Reported measurements

composition	unit cell (measured)
Pb4Ce6(SiO4)6(OH)2 (P63/m, apatite)	a = 9.77 Å, c = 7.19 Å
CsGaF4 (TlAlF4-related)	a = 7.69 Å, c = 6.479 Å
ZrV2 (Fd-3m, C15)	a = 7.44 Å
Ho4Al2O9	a = 7.37 Å, b = 10.5 Å, c = 10.99 Å
Ca3Si3O8(OH)2 (rosenhahnite)	a = 6.946 Å, b = 9.474 Å, c = 6.809 Å
Nb0.2Re0.2Zr0.2Hf0.2Ti0.2 (powder, bcc, nominal composition; EDX gives Nb0.21Re0.16Zr0.20Hf0.23Ti0.20, 298 K)	a = 3.38 Å
NiAs2 (marcasite, 298 K)	c = 3.544 Å
Pb2(UO2)(AsO4)2 (hallimondite, triclinic, synthetic, up to 0.5 H2O per formula)	a = 7.115 Å, b = 10.478 Å, c = 6.857 Å
Fe0.55Cu0.45SO4(H2O)5 (siderotil)	a = 6.26 Å, b = 10.63 Å, c = 6.06 Å
Sb2TeSe2 (R-3m, tetradymite type)	c = 29.45 Å
Pt3Hg (Fm-3m, A1)	a = 3.979 Å
Cs2MoBr6 (cubic)	a = 10.7 Å
Zr0.905Ce0.095O2 (P42/nmc, tetragonal, fluorite-type non-primitive cell, 298 K)	a = 5.118 Å, c = 5.218 Å
Y3Ni (Al3Ni (Fe3C) type, orthorhombic)	a = 6.92 Å, b = 9.49 Å, c = 6.36 Å
Na (Im-3m, bcc, 78 K)	a = 4.235 Å
TlBa2Ca3Cu4O11 (P4/mmm, tetragonal)	a = 3.85 Å
La2CuO4	a = 3.8 Å
RuP2 (loellingite, 298 K)	b = 5.888 Å
BiP5O14 (type I)	a = 13.06 Å, b = 9.02 Å, c = 8.77 Å
Na2Co(B3P2O11(OH))(H2O)0.67 (hexagonal)	a = 11.759 Å, c = 12.099 Å
La(OH)2Cl (1s monoclinic)	b = 3.98 Å
BN (P-6m2, α, hexagonal)	a = 2.504 Å, c = 6.661 Å
CaZrO3 (perovskite)	a = 5.591 Å, b = 5.762 Å, c = 8.017 Å
CsO2	a = 4.45 Å, c = 7.28 Å